Laboratory data

formula, source, density [g/cm³]
NaNO3 (293 K), experimental, 2.3
ZnSe, experimental, 5.3
Cu4Br2(OH)6 (monoclinic), experimental, 4
S (orthorhombic), experimental, 2
Li7Ge2 (Cmmm), experimental, 2.2
"ZrO2 (ceramic, monoclinic, guideline value, technical ceramic)", experimental, 5.6
"Cd4SiSe6 (α, monoclinic, X-ray density)", experimental, 5.6
Bi (at STP), experimental, 9.7